Reported measurements

Task: give the experimental result for ZnBr2 (rhombic, 298 K).
Answer: density 4.2 g/cm³